Values from experiment

compound & method & density [g/cm³] \\
\hline
NaBi & experiment & 6.65 \\
Ca4Na2Ti4Si3O18F2 (fersmannite, given as specific gravity) & experiment & 3.44 \\
Na2S(H2O)9 (tetragonal, 289 K) & experiment & 1.427 \\
BaSO4 (Pnma, baryte, specific gravity of mineral) & experiment & 4.5 \\
Ag8SiTe6 (γ, cubic, 298 K) & experiment & 7.23 \\
HgSe (F-43m, tiemannite, given as specific gravity of mineral) & experiment & 8.26 \\
Ag2S (argentite) & experiment & 7.04 \\
SrI2 & experiment & 4.42 \\